Measured properties

## Zn3BPO7 (β, hexagonal, experimental)
Lab-measured results
density: 4.33 g/cm³